Measured properties

| formula | refractive index, measured |
|---|---|
| LiAlSi4O10 (at 589 nm, petalite, anisotropic crystal) | 1.51 |
| CdSe (at 1150 nm, hexagonal, 6mm, uniaxial) | 2.54 |
| SiO2 (at 3000 nm, quartz) | 1.499 |
| KNbO3 (at 633 nm) | 2.33 |
| NH4Cl (at 589.3 nm, solid, 300 K) | 1.643 |
| LiF (at 193 nm, 298 K) | 1.4 |
| GaAs (at 1150 nm) | 3.37 |
| Y3Al5O12 (Ia-3d, at 1064 nm, garnet, 298 K) | 1.8169 |
| NH4MnF3 | 1.493 |
| Ge (film, at 161 nm, evaporated) | 0.53 |
| LiRbB4O7 (at 400.5 nm, greatest principal value, 298 K) | 1.5592 |
| Er2(SO4)3(H2O)8 (at 589 nm, greatest principal value) | 1.556 |
| Al2SiO4F2 (at 589 nm, topaz, greatest principal value) | 1.622 |
| CaSiO3 (P21/c, at 589 nm, wollastonite-2M (parawollastonite), natural near-ideal sample, middle principal value) | 1.628 |
| TiO2 (at 589 nm, rutile, along c) | 2.908 |
| Nb (at 633 nm) | 2.27 |
| Si (Fd-3m, diamond, 300 K) | 3.42 |
| CaB3O5OH (at 589 nm, least principal value) | 1.608 |
| LiNbO3 (R3c, at 633 nm, congruent composition, Li/Nb = 0.944, along c) | 2.203 |
| KH2PO4 (at 366.288 nm, along c) | 1.4841 |
| NaKPt(CN)4(H2O)3 (at 589 nm, least principal value) | 1.609 |
| TiO2 (P42/mnm, rutile, single value for birefringent crystal) | 2.71 |
| MnCO3 (at 589 nm, rhodochrosite, in the basal plane) | 1.814 |
| CdSe (at 10000 nm, hexagonal, 6mm, along c) | 2.4475 |